[measured] Mg2SiO4 (forsterite, 300 to 2143 K): linear thermal expansion coefficient = 13 10⁻⁶/K
[measured] Ta (Im-3m, bcc, 300 K): linear thermal expansion coefficient = 6.64 10⁻⁶/K
[measured] ZrW2O8 (cubic, hydrothermal powder, average across the structural transition, 298 to 773 K): linear thermal expansion coefficient = -5.8 10⁻⁶/K
[measured] Ti (polycrystal, commercially pure, wrought, 293 to 1088 K): linear thermal expansion coefficient = 10.1 10⁻⁶/K
[measured] MgO (ceramic, 97% MgO, 1.2% SiO2, 289 to 1755 K): linear thermal expansion coefficient = 15.3 10⁻⁶/K
[measured] Cu0.9555Sn0.0445 (polycrystal, 8 wt% Sn, 293 to 573 K): linear thermal expansion coefficient = 18.2 10⁻⁶/K
[measured] EuSe (300 to 800 K): linear thermal expansion coefficient = 18.2 10⁻⁶/K
[measured] C (Fd-3m, diamond, natural diamond, 600 K): linear thermal expansion coefficient = 3.2 10⁻⁶/K
[measured] VO2 (P42/mnm, rutile, in the basal plane, 353 K): linear thermal expansion coefficient = 5.3 10⁻⁶/K
[measured] ZnO (in the basal plane, 200 K): linear thermal expansion coefficient = 2.88 10⁻⁶/K
[measured] Ir (Fm-3m, fcc, 293 K): linear thermal expansion coefficient = 6.6 10⁻⁶/K
[measured] HfN: linear thermal expansion coefficient = 6.5 10⁻⁶/K
[measured] BeAl2O4 (alexandrite, Cr-doped, along b): linear thermal expansion coefficient = 6 10⁻⁶/K
[measured] SiC (ceramic, hot-pressed): linear thermal expansion coefficient = 4.3 10⁻⁶/K
[measured] HfO2 (monoclinic, along a, 301 to 970 K): linear thermal expansion coefficient = 6.7 10⁻⁶/K
[measured] SiO2 (β-cristobalite, mean, crystalline, 573 to 1373 K): linear thermal expansion coefficient = 3 10⁻⁶/K